Experimental results

[measured] BeBr2: melting point = 793 K
[measured] VN: melting point = 2573 K